Laboratory data

## PbSb2S4 (zinckenite, incongruent, to robinsonite and melt)
Lab-measured results
melting point: 545 °C

## ZnSe (cubic)
Lab-measured results
melting point: 1526 °C

## Nd2Ge2O7 (incongruent)
Lab-measured results
melting point: 1820 °C

## Fe (pure)
Lab-measured results
melting point: 1535 °C

## RhF5 (monoclinic)
Lab-measured results
melting point: 95.5 °C

## RbNiCl3 (P63/mmc, CsNiCl3 type, approximate, within 10 C)
Lab-measured results
melting point: 760 °C

## PuAl4 (incongruent)
Lab-measured results
melting point: 926 °C

## Na2HAsO4(H2O)12 (monoclinic)
Lab-measured results
melting point: 28 °C